| compound | elastic constant C44 [GPa], experimental |
|---|---|
| Ni (cubic, zero magnetic field, 298 K) | 122 |
| NaI (293 K) | 7.37 |
| Mg2SiO4 (wadsleyite (β), 298 K) | 112 |
| Fe (ambient conditions, 298 K) | 117 |
| Li2O | 67 |
| NaF (Fm-3m, NaCl type, 300 K) | 28.22 |
| Y3Ga5O12 (Ia-3d, garnet) | 95.52 |
| PbTe (cubic, 298 K) | 13.22 |
| NaCl (Fm-3m, halite, 500 K) | 12.14 |
| CsI (80 K) | 8.08 |
| Au (adiabatic, 293 K) | 41.95 |
| Zr (P63/mmc, hcp) | 36.3 |